Another example is La2NiO4, with a band gap of 4.0 eV. LaZn has no band gap: it is a metal.